[experimental] Mn2O3: bulk modulus = 169.1 GPa
[experimental] SiO2 (amorphous): bulk modulus = 40 GPa
[experimental] SrF2 (isothermal): bulk modulus = 69.1 GPa
[experimental] S: bulk modulus = 7.7 GPa
[experimental] SrO (polycrystal, cubic, isotropic average from single-crystal data, 293 K): bulk modulus = 82 GPa
[experimental] LiF (Fm-3m, NaCl type, mean cation polyhedral modulus, equals crystal's by symmetry): bulk modulus = 66 GPa
[experimental] LiF (Rydberg-Vinet fit, updated ruby pressure scale, 300 K): bulk modulus = 62.3 GPa
[experimental] Mg2GeO4 (Pnma, olivine, 298 K): bulk modulus = 122.6 GPa
[experimental] SmH3 (hexagonal (hcp metal sublattice), pressure derivative fixed at 4): bulk modulus = 70 GPa
[experimental] Fe2SiO4 (fayalite (olivine), adiabatic, 298 K): bulk modulus = 134 GPa
[experimental] Ca0.07Ba0.23Co3.95Ni0.05Sb12 (Im-3, polycrystal, filled skutterudite, 96% dense, ball milled and hot pressed, 298 K): bulk modulus = 80 GPa
[experimental] C70 (Fm-3m, fcc, partial fcc to rh transition during compression, 365 K): bulk modulus = 7.9 GPa
[experimental] MgO (periclase, adiabatic, Voigt-Reuss-Hill average, 298 K): bulk modulus = 162.8 GPa
[experimental] Ti2O3 (R-3c, corundum, isothermal, K' fixed at 4, 298 K): bulk modulus = 186 GPa
[experimental] Pt: bulk modulus = 280 GPa
[experimental] NaCl (adiabatic, 300 K): bulk modulus = 25.3 GPa
[experimental] Si (isotropic aggregate from single-crystal elastic constants): bulk modulus = 97.9 GPa
[experimental] Mg (220 K): bulk modulus = 35.9 GPa
[experimental] La (α, dhcp): bulk modulus = 27.9 GPa
[experimental] LiIn (Pm-3m, β-brass type, high-pressure phase, zero-pressure value from fit): bulk modulus = 46 GPa
[experimental] Si (diamond): bulk modulus = 98 GPa
[experimental] Cs: bulk modulus = 1.8 GPa
[experimental] V (298 K): bulk modulus = 155 GPa
[experimental] Pb (595.6 K): bulk modulus = 36.96 GPa
[experimental] BaF2: bulk modulus = 57 GPa
[experimental] NaCl (approximate, 298 K): bulk modulus = 25 GPa
[experimental] UO2 (Fm-3m, fluorite, mean cation polyhedral modulus, equals crystal's by symmetry): bulk modulus = 230 GPa
[experimental] NaF (Fm-3m, rock salt, adiabatic, from single-crystal constants, 295 K): bulk modulus = 48.53 GPa
[experimental] Dy (hexagonal, adiabatic, from single-crystal elastic constants, Voigt average, 423 K): bulk modulus = 40.5 GPa
[experimental] GaAs (F-43m, zincblende): bulk modulus = 76.9 GPa
[experimental] CsI (Pm-3m, CsCl type, isothermal, from single-crystal constants, 286 K): bulk modulus = 11.66 GPa
[experimental] ZnS: bulk modulus = 77 GPa